Experimental results

Se (α monoclinic) by measurement -> unit cell a = 9.05 Å, b = 9.07 Å, c = 11.61 Å
Na5GdGe4O12 (R-3c) by measurement -> unit cell a = 22.78 Å, c = 12.99 Å
LaCo0.5Ti0.5O3 (powder, orthorhombic perovskite, 295 K) by measurement -> unit cell a = 5.55 Å, b = 5.53 Å, c = 7.83 Å
NbS2 (hexagonal, two-layer) by measurement -> unit cell a = 3.31 Å, c = 11.89 Å
SmBr3 (PuBr3 type) by measurement -> unit cell a = 12.63 Å, b = 4.04 Å, c = 9.07 Å
CoGe1.5Te1.5 (R-3, polycrystal, ordered skutterudite) by measurement -> unit cell a = 12.33 Å, c = 15.1 Å
CeFe11Ti (I4/mmm, ThMn12 type) by measurement -> unit cell a = 8.53 Å, c = 4.78 Å
PbSc0.5W0.25Ti0.25O3 (Fm-3m, powder, perovskite, B-site ordered, doubled perovskite cell) by measurement -> unit cell a = 8.08 Å
NaBi (tetragonal) by measurement -> unit cell a = 3.47 Å, c = 4.82 Å
TiAl3 (Pm-3m, metastable L1_2, AuCu3 type, made by splat cooling) by measurement -> unit cell a = 3.97 Å
UO3 (γ, tetragonal) by measurement -> unit cell c = 19.98 Å
Mo0.46Pt0.54 (P63/mmc, hcp, Pt-rich limit of phase) by measurement -> unit cell a = 2.79 Å